Laboratory data

By experiment, one obtains for SiO2 (tridymite (hexagonal)) a unit cell of a = 5.03 Å, c = 8.22 Å.

By experiment, one obtains for Sr2TiO4 (I4/mmm, K2NiF4 type) a unit cell of a = 3.88 Å, c = 12.6 Å.

Measurements on Tb1.156Fe4B4 (298 K) yield a unit cell of a = 7 Å.

By experiment, one obtains for Cs4Pb4(NH3)5 a unit cell of a = 9.415 Å, b = 27.19 Å, c = 8.143 Å.

By experiment, one obtains for Ni3(AsO4)2 (xanthiosite) a unit cell of a = 10.174 Å, b = 9.548 Å, c = 5.766 Å.

Measurements on NaCs2Co(NO2)6 (J2_1 or related) yield a unit cell of a = 10.7 Å.

By experiment, one obtains for Ni(NH3)6(BF4)2 (J1_1 (K2PtCl6 type)) a unit cell of a = 11.29 Å.

By experiment, one obtains for (SnSe)1.15(V1.38Se2)5 (film) a unit cell of c = 36.18 Å.

By experiment, one obtains for InSb (298 K) a unit cell of a = 6.479 Å.

By experiment, one obtains for Zn3(SeO3)3(H2O) (triclinic) a unit cell of a = 8.043 Å, b = 8.081 Å, c = 8.884 Å.

By experiment, one obtains for Cu2SiTe3 (cubic or tetragonal, structure uncertain) a unit cell of a = 5.93 Å.

Measurements on Na2Pd(CN)4(H2O)3 (triclinic) yield a unit cell of a = 15.403 Å, b = 9.049 Å, c = 7.388 Å.

Measurements on RbCrP2O7 (NaFeP2O7 (I) type) yield a unit cell of a = 7.478 Å, b = 9.891 Å, c = 8.227 Å.

By experiment, one obtains for (NPF2)3 (orthorhombic) a unit cell of a = 6.95 Å.

Measurements on GaS (hexagonal) yield a unit cell of a = 3.57 Å, c = 15.4 Å.

Measurements on Na5B2P3O13 yield a unit cell of a = 6.71 Å, b = 11.62 Å, c = 7.69 Å.

By experiment, one obtains for KSr2Nb5O15 (tetragonal tungsten bronze) a unit cell of a = 12.47 Å, c = 3.942 Å.

By experiment, one obtains for Na(ClO3)0.84(BrO3)0.16 (303 K) a unit cell of a = 6.603 Å.

Measurements on Mg (P63/mmc, A3) yield a unit cell of a = 3.22 Å, c = 5.22 Å.

By experiment, one obtains for NaCoF3 (post-perovskite (CaIrO3 type)) a unit cell of a = 3.07 Å, b = 10.129 Å, c = 7.466 Å.

Measurements on ZnSO4(H2O)7 (goslarite) yield a unit cell of a = 11.87 Å, b = 12.11 Å, c = 6.84 Å.

By experiment, one obtains for CaSiO3 (wollastonite-4T) a unit cell of a = 31.2 Å, b = 7.3 Å, c = 7.06 Å.

By experiment, one obtains for KF (calculated from density assuming 4 formula units per cubic cell, Avogadro number 6.2e23) a unit cell of a = 5.31 Å.

Measurements on LiNbSe2 yield a unit cell of a = 3.496 Å.

Measurements on TlSmTe2 (R-3m, α-NaFeO2 type) yield a unit cell of a = 4.52 Å, c = 24.24 Å.

Measurements on Fe (Fm-3m, γ, fcc, high-temperature phase, above 912 °C) yield a unit cell of a = 3.65 Å.

By experiment, one obtains for Cd0.97Ni0.02Mg0.01S (P63mc, film, wurtzite, nominal composition) a unit cell of a = 4.111 Å, c = 6.674 Å.

Measurements on Rb2LiErCl6 (Fm-3m, elpasolite (cubic K2NaAlF6 type)) yield a unit cell of a = 10.307 Å.

Measurements on Cu8SiS6 (cubic) yield a unit cell of a = 9.76 Å.

Measurements on Pd2Si (film, hexagonal) yield a unit cell of a = 6.493 Å, c = 3.427 Å.

Measurements on Nd2O3 (hexagonal) yield a unit cell of a = 3.84 Å, c = 6.01 Å.

Measurements on Fe2Al4Si2O10(OH)4 (chloritoid) yield a unit cell of a = 9.52 Å, b = 5.47 Å, c = 18.19 Å.